Values from experiment

## In2Se3 (3d5/2, for In)
Measured results
core-level binding energy: 444.8 eV

## Cs7O (4p1/2, for Cs)
Measured results
core-level binding energy: 172.9 eV